Values from experiment

In the laboratory, Th (enthalpy of atomization at 298 K, 298 K) shows a cohesive energy of 571 kJ/mol.